Measured properties

compound, source, magnetic order
"LaCu3Cr4O12 (quadruple perovskite, G-type)", experimental, antiferromagnetic